Experimental results

| composition | unit cell, measured |
|---|---|
| TlSmSe2 (monoclinic) | a = 7.45 Å, b = 16.42 Å, c = 4.29 Å |
| FeNbO4 (P42/mnm, rutile) | a = 4.68 Å, c = 3.05 Å |
| DyZn (Pm-3m, CsCl type) | a = 3.56 Å |
| MnBe12 (I4/mmm, ThMn12 type) | a = 7.28 Å, c = 4.26 Å |
| TiB2 | a = 3.03 Å, c = 3.23 Å |
| CsCdSmTe3 (orthorhombic) | a = 4.55 Å, b = 16.8 Å, c = 11.89 Å |
| Ni0.68Fe2.32O4 (Fd-3m, polycrystal, spinel, 298 K) | a = 8.35 Å |
| Dy14(C2)2O2I24 (triclinic cell, 293 K) | a = 9.73 Å, b = 10.33 Å, c = 16.77 Å |